Measurements on ThN (high-density zone-melted, interpolated between measurements, 300 K) yield a Seebeck coefficient of 0.4 μV/K.
By experiment, one obtains for SnS (4.5e+17 carriers per cm³, Br-doped n-type, approximate, 298 K) a Seebeck coefficient of -600 μV/K.
By experiment, one obtains for Mo (1000 K) a Seebeck coefficient of 17.16 μV/K.
By experiment, one obtains for Ba0.06Yb0.22Co3.77Fe0.23Sb12 (Im-3, 3e+20 carriers per cm³, filled skutterudite, n-type, 298 K) a Seebeck coefficient of -154.3 μV/K.
By experiment, one obtains for Ni (1000 K) a Seebeck coefficient of -29.9 μV/K.
Measurements on CeCoGeH (small positive peak, approximate temperature, 110 K) yield a Seebeck coefficient of 7 μV/K.
By experiment, one obtains for Cu2GeSe3 (1.5e+17 carriers per cm³, p-type, 298 K) a Seebeck coefficient of 143 μV/K.
By experiment, one obtains for Cr (300 K) a Seebeck coefficient of 21.8 μV/K.
By experiment, one obtains for Mg2Si0.3Sn0.7 (1.7e+20 carriers per cm³, n-type, Sb-doped (y = 0.01), 298 K) a Seebeck coefficient of -158 μV/K.
Measurements on Ge (1e+14 carriers per cm³, p-type, Ga-doped, 300 K) yield a Seebeck coefficient of 1000 μV/K.
Measurements on Mg2Si0.4Sn0.6 (1.7e+20 carriers per cm³, n-type, doped, nominal composition) yield a Seebeck coefficient of -132 μV/K.
Measurements on Sb2Te3 (film, 2.4e+18 carriers per cm³, p-type ALD film, 298 K) yield a Seebeck coefficient of 146 μV/K.
By experiment, one obtains for Sm0.1Co4Sb12 (1.3e+20 carriers per cm³, filled skutterudite, nominal filling, 2.6% void occupancy found) a Seebeck coefficient of -152 μV/K.
By experiment, one obtains for ZrB12 a Seebeck coefficient of -0.9 μV/K.
By experiment, one obtains for Cd (in the basal plane, 273 K) a Seebeck coefficient of 3.16 μV/K.
By experiment, one obtains for Pt (older Pb reference scale, 300 K) a Seebeck coefficient of -5.14 μV/K.